Measured properties

## NaF (solid at melting point, 1268 K)
Experimental results
density: 2420 kg/m³

## Pm (147Pm isotope, 298 K)
Experimental results
density: 7220 kg/m³

## Mn7O13(H2O)5 (δ-MnO2, hexagonal, 293 K)
Experimental results
density: 3660 kg/m³

## ScVO4 (I41/amd)
Experimental results
density: 3600 kg/m³

## Ge (300 K)
Experimental results
density: 5340 kg/m³

## Ni0.80Fe0.20 (Fm-3m, fcc (A1))
Experimental results
density: 8715 kg/m³

## Cu
Experimental results
density: 8750 kg/m³

## Nd (hcp)
Experimental results
density: 6960 kg/m³

## ZrC
Experimental results
density: 6730 kg/m³

## Ag (Fm-3m, fcc, copper type)
Experimental results
density: 10506 kg/m³

## AlSb (298 K)
Experimental results
density: 4218 kg/m³

## NiTi (shape memory alloy, near-equiatomic)
Experimental results
density: 6450 kg/m³

## Pb (Fm-3m, fcc, solid at the melting point, 600 K)
Experimental results
density: 11020 kg/m³

## Cu (commercial phosphorus-deoxidised copper)
Experimental results
density: 8900 kg/m³

## Nd9.33(SiO4)6O2 (P63/m, 293 K)
Experimental results
density: 5700 kg/m³

## Rb2S (298 K)
Experimental results
density: 2912 kg/m³

## HgS (black)
Experimental results
density: 7700 kg/m³

## Yb (α, 296 K)
Experimental results
density: 6903 kg/m³

## Mg (250 K)
Experimental results
density: 1750 kg/m³

## Ca20Al26Mg3Si3O68 (Pmmn, Phase Q)
Experimental results
density: 2985 kg/m³

## Cr (1200 K)
Experimental results
density: 6930 kg/m³

## Mn2.6Ga (tetragonal, from X-ray cell, 300 K)
Experimental results
density: 6478 kg/m³

## SiO2 (amorphous, 400 K)
Experimental results
density: 2190 kg/m³

## Ag (approximate)
Experimental results
density: 10520 kg/m³